Measured properties

Measurements on ZnSe yield a refractive index of 2.49. Measurements on KBO2 (at 589 nm, middle principal value) yield a refractive index of 1.526. Measurements on P4O10 (at 589 nm, O-form, orthorhombic, middle principal value) yield a refractive index of 1.578. By experiment, one obtains for ZnS (at 600 nm, α, in the basal plane, 298 K) a refractive index of 2.363. Measurements on Mn3O4 (at 671 nm, least principal value) yield a refractive index of 2.15. By experiment, one obtains for CoCO3 (at 589 nm, cobaltocalcite, along c) a refractive index of 1.6. Measurements on LiNbO3 (R3c, at 650 nm, along c, 298 K) yield a refractive index of 2.1964. By experiment, one obtains for CsBr (at 300 nm) a refractive index of 1.8047. By experiment, one obtains for MgF2 (average index) a refractive index of 1.38. By experiment, one obtains for SiO2 (at 589 nm, tridymite M (monoclinic), natural, greatest principal value) a refractive index of 1.481. Measurements on MgB3O3(OH)5(H2O)5 (kurnakovite, least principal value) yield a refractive index of 1.488. Measurements on Ni (at 633 nm) yield a refractive index of 1.9707. By experiment, one obtains for ZnS (298 K) a refractive index of 2.356. By experiment, one obtains for GaP (F-43m, zincblende, wavelength between 540 and 590 nm) a refractive index of 3.452. Measurements on Ag (at 600 nm, 298 K) yield a refractive index of 0.049204. By experiment, one obtains for AgBr (at 476 nm) a refractive index of 2.33.